Experimental results

Experiments find that KBr (approximate, 290 K) has a density of 2.744 g/cm³.
Experiments find that Am (P63/mmc, α, double hcp, 298 K) has a density of 13.671 g/cm³.
Experiments find that Ti2S3 (Fd-3m, cubic) has a density of 3.584 g/cm³.
Experiment gives Ba2ZnGe2OS6 (tetragonal, directly measured density) a density of 3.74 g/cm³.
Experiment gives Hf (hexagonal) a density of 13.08 g/cm³.
Experiments find that EuLu2Se4 (Pnma, CaFe2O4 type) has a density of 7.17 g/cm³.
Experiment gives MnO2 (ramsdellite) a density of 4.7 g/cm³.
Experiment gives IrP3 (skutterudite) a density of 7.36 g/cm³.
Experiment gives ZnAl2Te4 (chalcopyrite type, calculated from X-ray cell) a density of 4.965 g/cm³.
Experiments find that Ca2ZnSi2O7 (hardystonite) has a density of 3.357 g/cm³.
Experiment gives ZrZn2 (Fd-3m, cubic) a density of 7.16 g/cm³.
Experiment gives PbO2 (specific gravity) a density of 9.3 g/cm³.